Measured properties

[measured] Be (along a, 293 K): linear thermal expansion coefficient = 12.3 10⁻⁶/K
[measured] Ti3AlCN (along c): linear thermal expansion coefficient = 11.3 10⁻⁶/K
[measured] SiO2 (amorphous, type II silica glass, 273 to 873 K): linear thermal expansion coefficient = 0.533 10⁻⁶/K
[measured] AlN (ceramic, typical value): linear thermal expansion coefficient = 6 10⁻⁶/K